Q: What density has been measured for BaTiSi3O9 (P-62c, benitoite)?
A: 3.65 g/cm³.

Task: give the experimental result for V (cubic, 175 K).
Answer: density 6.027 g/cm³